Values from experiment

LaIrSi3 (I4mm, powder, BaNiSn3 type) was studied experimentally, and its unit cell equals a = 4.278 Å, c = 9.831 Å.
As measured, CaAl4Fe8O19 (P63/mmc, magnetoplumbite type) is found to have a unit cell of a = 5.83 Å, c = 22.14 Å.
Th8Al4H12 (I4/mcm, 298 K) was studied experimentally, and its unit cell equals a = 7.68 Å, c = 6.402 Å.
Dy(OH)3 (hexagonal) was studied experimentally, and its unit cell equals a = 6.27 Å.